As measured, Pb (273 K) is found to have a resistivity of 20 μΩ cm.
As measured, Zn (P63/mmc, hcp) is found to have a resistivity of 5.7 μΩ cm.